Researchers measured (NH4)2FeCl5(H2O) (at 589 nm) and found that its refractive index is 1.8.

Researchers measured Mn3(PO4)B(OH)6 (at 589 nm, seamanite, middle principal value) and found that its refractive index is 1.7.

Researchers measured HNH2SO3 (at 589 nm, middle principal value) and found that its refractive index is 1.6.

Researchers measured Na2SO4 (at 589 nm, thenardite) and found that its refractive index is 1.5.

When SiO2 (amorphous, at 68.88 nm, glass) is measured, the refractive index is 0.96.

When CaMgSi2O6 (at 589 nm, diopside, greatest principal value) is measured, the refractive index is 1.7.

When Mg3Mn3B2O10 (at 589 nm, pinakiolite, middle principal value) is measured, the refractive index is 2.

Researchers measured LiAl(SiO3)2 (at 589 nm, γ, middle principal value) and found that its refractive index is 1.5.